Measurements on Fe2TiO5 (at 671 nm, pseudobrookite, greatest principal value) yield a refractive index of 2.42.

Measurements on NH4H2PO4 (at 500 nm, in the basal plane) yield a refractive index of 1.53.